Laboratory data

According to lab measurements, AlSb (F-43m, at 750 nm, zincblende, approximate, near band-gap wavelength) has a refractive index of 3.7.
According to lab measurements, LiNbO3 (at 4000 nm) has a refractive index of 2.1.
According to lab measurements, Cs2UO2Cl4 (at 589 nm, middle principal value) has a refractive index of 1.674.
In the laboratory, NaNO2 (at 589 nm, greatest principal value) shows a refractive index of 1.651.
According to lab measurements, CoSO4(H2O)5 (at 589 nm, cobalt-chalcanthite, triclinic (?), middle principal value) has a refractive index of 1.549.
According to lab measurements, CePO4(H2O) (at 589 nm, middle principal value) has a refractive index of 1.62.
According to lab measurements, K0.7Na1.1Ca1.6Mg0.2(AlO2)5(SiO2)19(H2O)12.7 (at 589 nm, dachiardite, least principal value) has a refractive index of 1.491.
According to lab measurements, Ge (amorphous, film, at 2000 nm, substrate 30 C) has a refractive index of 4.4.
In the laboratory, KClO4 (at 589 nm, rhombic, greatest principal value) shows a refractive index of 1.476.
According to lab measurements, InP (at 918 nm) has a refractive index of 3.45.
In the laboratory, Cu (film, at 560 nm, approximate) shows a refractive index of 0.83.
In the laboratory, C (amorphous, film, at 280 nm, unhydrogenated, ion beam sputtered) shows a refractive index of 2.4.
According to lab measurements, K2Ce(NO3)5(H2O)2 (at 400.5 nm, greatest principal value) has a refractive index of 1.5999.
According to lab measurements, CaSiO3 (at 589 nm, pseudowollastonite (α), middle principal value) has a refractive index of 1.611.
In the laboratory, KIO4 (at 589 nm, tetragonal, along c, 298 K) shows a refractive index of 1.6476.
According to lab measurements, LiInSe2 (at 2000 nm, as-grown crystal, n_Y, middle principal value) has a refractive index of 2.2913.